Values from experiment

- SrF2 (for Sr-F): bond length (lab-measured) 2.5 Å
- CsNd(PO3)4 (P21, monoclinic, average, 8-coordinate Nd, for Nd-O): bond length (lab-measured) 2.45 Å
- SnCl3(PO2Cl2)(POCl3) (in PO2Cl2 group, one of two inequivalent bonds, for P-Cl): bond length (lab-measured) 1.954 Å
- Cs2B18O28 (P2221, β, mean, triborate ring internal, four-coordinated B, for B-O, 298 K): bond length (lab-measured) 1.476 Å
- SrSe (for Sr-Se): bond length (lab-measured) 3.122 Å
- NiSe (for Ni-Se): bond length (lab-measured) 2.5 Å
- ZrOS (three Zr-O bonds of sevenfold coordination, for Zr-O): bond length (lab-measured) 2.13 Å
- PtB (P63/mmc, anti-NiAs type, for B-B): bond length (lab-measured) 2.03 Å
- Mn (for Mn-Mn): bond length (lab-measured) 2.24 Å
- H2O (ice VII, between molecules, quenched to atmospheric pressure, for O-O): bond length (lab-measured) 2.95 Å
- MnS (Fm-3m, rock-salt, for Mn-S): bond length (lab-measured) 2.59 Å
- Pt20Pu31 (I4/mcm, average over sites, for Pu-Pu): bond length (lab-measured) 3.61 Å
- K (for K-K): bond length (lab-measured) 4.544 Å
- N4P4Cl8 (K form, ring bond, for P-N): bond length (lab-measured) 1.57 Å
- UN (Fm-3m, NaCl type (B1), for U-N): bond length (lab-measured) 2.444 Å
- LiCaSn (hP9-LiCaSn type, for Ca-Li): bond length (lab-measured) 3.138 Å
- Gd (hcp, for Gd-Gd, 293 K): bond length (lab-measured) 3.561 Å
- CoHg(SCN)4 (for Hg-S): bond length (lab-measured) 2.559 Å
- MnF2 (mean metal-anion distance, for Mn-F): bond length (lab-measured) 2.12 Å
- CsCoCl3(H2O)2 (Pcca, orthorhombic, for Co-Cl): bond length (lab-measured) 2.444 Å
- BeO (P63mc, bromellite, the three equal bonds of four, for Be-O): bond length (lab-measured) 1.642 Å
- Ba2Sb (I4/mmm, La2Sb type, for Ba-Sb): bond length (lab-measured) 3.52 Å
- Cs2SnI6 (for Sn-I): bond length (lab-measured) 2.85 Å
- (NH4)2Cu(SO4)2(H2O)6 (Tutton salt, Cu-O(9), shortest bond, for Cu-O, 298 K): bond length (lab-measured) 1.961 Å
- MnTe2 (Pa-3, pyrite type, for Te-Te): bond length (lab-measured) 2.74 Å
- Cs2(UO2)2(SO4)3 (shortest bond, in uranyl group, for U-O): bond length (lab-measured) 1.74 Å
- TiO2 (I41/amd, anatase, shorter of two Ti-O distances, for Ti-O, 1173 K): bond length (lab-measured) 1.9452 Å
- Ni2SiO4 (Fd-3m, gamma (spinel), mean of four bonds, tetrahedral Si site, for Si-O): bond length (lab-measured) 1.654 Å
- Ca3Ag8 (Ca3Ag8 type, cI44, for Ca-Ca): bond length (lab-measured) 3.54 Å
- MgSe (for Mg-Se): bond length (lab-measured) 2.731 Å
- Fe2TiO4 (Fd-3m, spinel, tetrahedral A site, for Fe-O): bond length (lab-measured) 2.011 Å
- K4C60 (I4/mmm, powder, body-centered tetragonal, all C-C bonds constrained equal, merohedrally disordered model, for C-C, 300 K): bond length (lab-measured) 1.44 Å